Experimental results

According to lab measurements, KMnO4 (287 to 318 K) has a heat capacity of 28 cal/(mol K).

According to lab measurements, C (diamond, average over range, 273 to 303 K) has a heat capacity of 1.3 cal/(mol K).

According to lab measurements, GaAs (298.15 K) has a heat capacity of 11.05 cal/(mol K).

According to lab measurements, Fe0.947O (wustite, 298 K) has a heat capacity of 11.5 cal/(mol K).